Experimental results

Q: What unit cell has been measured for Na8Si46 (Pm-3n, powder, type I clathrate)?
A: a = 10.19 Å.

Task: give the experimental result for (IO)2SO4 (monoclinic, 100 K).
Answer: unit cell a = 15.177 Å, b = 4.685 Å, c = 9.81 Å

Q: What unit cell has been measured for Ag2MnSiSe4 (orthorhombic)?
A: c = 6.261 Å.

Task: give the experimental result for Ni10P3Sn (T1, Ni10P3Sn type).
Answer: unit cell a = 7.668 Å

Task: give the experimental result for TiSe2 (hexagonal).
Answer: unit cell a = 3.539 Å, c = 6.004 Å

Task: give the experimental result for La0.1Li0.1NaBa1.8Nb5O15 (orthorhombic tungsten bronze, 298 K).
Answer: unit cell a = 17.763 Å, c = 7.853 Å

Task: give the experimental result for NbOI2 (monoclinic).
Answer: unit cell a = 15.08 Å, b = 3.92 Å, c = 7.48 Å

Task: give the experimental result for Sm2Co3Ga9 (Y2Co3Ga9 type).
Answer: unit cell a = 12.819 Å, b = 7.401 Å, c = 9.491 Å

Task: give the experimental result for AgTlSe2 (film, hP24).
Answer: unit cell a = 9.7 Å, c = 8.25 Å

Q: What unit cell has been measured for H2O (hexagonal ice, 273 K)?
A: a = 4.52 Å, c = 7.36 Å.

Task: give the experimental result for Cs2U2O7 (β).
Answer: unit cell a = 14.615 Å, b = 4.32 Å, c = 7.465 Å

Q: What unit cell has been measured for Na3NbO4 (monoclinic)?
A: c = 5.782 Å.

Q: What unit cell has been measured for SrMn0.98Ni0.02O3 (P63/mmc, powder, hexagonal, weak extra XRD peak)?
A: a = 5.446 Å, c = 9.066 Å.

Task: give the experimental result for ZnO (P63mc, wurtzite (B4)).
Answer: unit cell a = 3.26 Å, c = 5.21 Å

Q: What unit cell has been measured for FePO4 (olivine)?
A: a = 5.792 Å, b = 9.821 Å, c = 4.788 Å.

Q: What unit cell has been measured for Ti2Na(PO4)3 (R-3c, rhombohedral)?
A: a = 8.492 Å, c = 21.78 Å.

Q: What unit cell has been measured for AlAs (F-43m, zincblende)?
A: a = 5.631 Å.

Task: give the experimental result for Dy2O2SO4 (powder, orthorhombic).
Answer: unit cell b = 4.026 Å

Q: What unit cell has been measured for ZnMn2O4 (I41/amd, hausmannite type, tetragonal, body-centred tetragonal cell)?
A: a = 5.722 Å, c = 9.236 Å.

Task: give the experimental result for (NH4)2AgI3 (K2AgI3 type).
Answer: unit cell a = 21.3 Å, b = 10.9 Å, c = 4.6 Å

Q: What unit cell has been measured for Gd6Co2Ga (Ho6Co2Ga type)?
A: a = 9.4 Å, b = 9.552 Å, c = 9.972 Å.

Q: What unit cell has been measured for Li0.9Mo6O17?
A: a = 9.487 Å, b = 5.519 Å, c = 12.748 Å.

Task: give the experimental result for HBr(H2O) (R3m, hexagonal axes, 91 K).
Answer: unit cell a = 5.058 Å

Q: What unit cell has been measured for MnSO4 (powder, α)?
A: b = 8.042 Å.